## Co75.3Fe4.7Si4B16 (amorphous)
Measured results
saturation magnetisation: 1.1 T